Experimental results

- As2S3 (orpiment, from specific gravity): density (measured) 3.49 g/cm³
- Fe3Si (Fm-3m, gupeiite): density (measured) 7.15 g/cm³
- Mg3(BO3)2 (kotoite, calculated from X-ray cell): density (measured) 3.06 g/cm³
- Cr (technically pure, 298 K): density (measured) 7.15 g/cm³
- Na4Ge2S6(H2O)14 (triclinic): density (measured) 1.8 g/cm³
- MnCO3 (rhodochrosite): density (measured) 3.6 g/cm³
- ZnMoO4(H2O)2: density (measured) 3.3 g/cm³
- Ta2O5 (given as specific gravity): density (measured) 8.2 g/cm³
- KClO4 (291 K): density (measured) 2.527 g/cm³
- K2CuSi4O10 (P21/m): density (measured) 2.86 g/cm³
- CaCO3 (Pnma, aragonite): density (measured) 3 g/cm³
- Cs4Ge2Se8 (monoclinic, calculated from X-ray cell): density (measured) 4.34 g/cm³
- Os2Si3 (Pbcn, orthorhombic Ru2Ge3 type, X-ray density): density (measured) 11.15 g/cm³
- Cu(N3)2 (Pnma): density (measured) 2.58 g/cm³
- MnB (Pnma, FeB type, directly measured, not X-ray): density (measured) 6.45 g/cm³
- BiOCl (P4/nmm, bismoclite, calculated from unit cell): density (measured) 7.76 g/cm³
- Hg5Mn3I16(H2O)20: density (measured) 3.8 g/cm³
- Ca3Mn1.5Al0.5(SiO4)2(OH)4 (I41/acd, henritermierite): density (measured) 3.34 g/cm³
- Ar (solid, 40 K): density (measured) 1.736 g/cm³
- Te8O10(PO4)4 (P21/c): density (measured) 4.9 g/cm³
- Be3Al2Si6O18 (P6/mcc, beryl, natural aquamarine variety): density (measured) 2.69 g/cm³
- CaBe3(PO4)2(OH)2(H2O)4 (Cc, weinebenite, X-ray density): density (measured) 2.17 g/cm³
- FeS2 (pyrite, natural mineral): density (measured) 4.9 g/cm³
- Na3Li3Al2F12 (Ia-3d, cryolithionite): density (measured) 2.774 g/cm³